Researchers measured KIO4 (298 K) and found that its formation enthalpy is -467.23 kJ/mol.